formula, source, Néel temperature [K]
LuMn6Sn6, measured, 353
TlFe2Se2 (approximate), measured, 450
Sr2LuRuO6 (double perovskite), measured, 30
CsMnCl3(H2O)2, measured, 4.9